Q: What formation enthalpy has been measured for KI?
A: -327 kJ/mol.

Q: What formation enthalpy has been measured for FeCl2 (298.15 K)?
A: -342 kJ/mol.

Task: give the experimental result for TiSi.
Answer: formation enthalpy -159 kJ/mol

Task: give the experimental result for Cu3TlTe2 (298 K).
Answer: formation enthalpy -117 kJ/mol

Q: What formation enthalpy has been measured for GdSb (300 K)?
A: -262 kJ/mol.

Task: give the experimental result for BaCl2 (standard enthalpy, from Born-Haber cycle data).
Answer: formation enthalpy -860 kJ/mol

Task: give the experimental result for ZrC (cubic, 298 K).
Answer: formation enthalpy -202 kJ/mol

Q: What formation enthalpy has been measured for CaFe2O4 (298 K)?
A: -1480 kJ/mol.

Q: What formation enthalpy has been measured for Sb2Se3 (weighted average of two determinations, 298.15 K)?
A: -129 kJ/mol.

Q: What formation enthalpy has been measured for NH4NO3 (orthorhombic, 298 K)?
A: -366 kJ/mol.

Task: give the experimental result for Ta3Si (298 K).
Answer: formation enthalpy -154 kJ/mol

Q: What formation enthalpy has been measured for MgHg (298 K)?
A: -56 kJ/mol.

Q: What formation enthalpy has been measured for NaOH (rhombic, 298 K)?
A: -425 kJ/mol.

Q: What formation enthalpy has been measured for K3Sb (P63/mmc, hexagonal DO18, 298 K)?
A: -188 kJ/mol.

Task: give the experimental result for TiN (cubic, 298 K).
Answer: formation enthalpy -338 kJ/mol

Task: give the experimental result for MgCO3 (298 K).
Answer: formation enthalpy -1120 kJ/mol